Measured properties

## BaO2(H2O2)2 (β)
Experimental results
unit cell: a = 8.18 Å, b = 9.03 Å, c = 6.35 Å

## PdTe (P63/mmc, NiAs type, composition may deviate from nominal)
Experimental results
unit cell: a = 4.13 Å, c = 5.66 Å

## La0.23Ce0.21Pr0.19Nd0.19Sm0.17OBiS2
Experimental results
unit cell: c = 13.63 Å

## CuS (hP12)
Experimental results
unit cell: a = 3.794 Å, c = 16.332 Å

## Sr10(PO4)6Cl2 (P63/m, apatite)
Experimental results
unit cell: a = 9.859 Å

## In2VO5
Experimental results
unit cell: a = 7.232 Å, b = 3.468 Å, c = 14.82 Å

## EuMo6Se8 (R-3, rhombohedral, hexagonal axes)
Experimental results
unit cell: a = 9.51 Å, c = 12 Å

## Cu2Te (cubic f.c.)
Experimental results
unit cell: a = 6.03 Å

## Mn3B4 (D7b)
Experimental results
unit cell: a = 3.03 Å, b = 12.86 Å, c = 2.96 Å

## Rb2LiVF6 (R-3m, 12L elpasolite, Cs2NaCrF6 type)
Experimental results
unit cell: a = 5.891 Å, c = 28.83 Å

## CaKP3O9 (orthorhombic, Pmcn setting)
Experimental results
unit cell: a = 7.316 Å, b = 12.44 Å, c = 9.955 Å

## CdY4S7 (Y5S7 type)
Experimental results
unit cell: b = 3.82 Å

## Ti0.85W0.15 (Im-3m, bcc)
Experimental results
unit cell: a = 3.24 Å

## LaPd2P2 (I4/mmm, powder, ThCr2Si2 type)
Experimental results
unit cell: a = 4.188 Å, c = 9.857 Å

## Mn(ClO4)2(H2O)6 (hexagonal, Mg(ClO4)2(H2O)6 (H4_11) type)
Experimental results
unit cell: a = 15.7 Å, c = 5.3 Å

## CuMg2 (orthorhombic)
Experimental results
unit cell: a = 5.28 Å, b = 9.068 Å, c = 18.247 Å

## FeTaO4 (tetragonal)
Experimental results
unit cell: a = 4.681 Å, c = 3.048 Å

## Mn2Al3(AlSi5O18) (Mn-indialite, beryl type, hexagonal)
Experimental results
unit cell: a = 9.925 Å, c = 9.297 Å

## NaSH (Fm-3m, β (rock salt), above 360 K)
Experimental results
unit cell: a = 6.06 Å

## CaCl2 (C35 type)
Experimental results
unit cell: a = 6.22 Å, b = 6.42 Å, c = 4.15 Å

## ThB6 (Pm-3m, CaB6 type)
Experimental results
unit cell: a = 4.109 Å

## Eu(PO3)3 (monoclinic C-form, Ic setting)
Experimental results
unit cell: a = 11.286 Å, b = 19.74 Å, c = 10.015 Å

## Sn7Sb2Te10 (cubic, quenched metastable high-temperature phase)
Experimental results
unit cell: a = 6.255 Å

## UBi (Fm-3m, NaCl type)
Experimental results
unit cell: a = 6.36 Å

## YbSbPt (F-43m, half-Heusler MgAgAs type)
Experimental results
unit cell: a = 6.462 Å

## Nd5Co19B6 (P6/mmm, 298 K)
Experimental results
unit cell: a = 5.116 Å

## CoMn2O4 (tetragonally distorted spinel, pseudo-cubic spinel cell, 298 K)
Experimental results
unit cell: a = 8.157 Å

## Cr5O12
Experimental results
unit cell: b = 8.21 Å

## Se (crystalline, 298 K)
Experimental results
unit cell: a = 4.36 Å, c = 4.95 Å

## Te (A8, 293 K)
Experimental results
unit cell: a = 4.445 Å, c = 5.912 Å

## Ir2S3
Experimental results
unit cell: a = 8.469 Å, b = 6.001 Å, c = 6.143 Å

## K2Pt4S6 (P63, β)
Experimental results
unit cell: a = 7.01 Å, c = 12.77 Å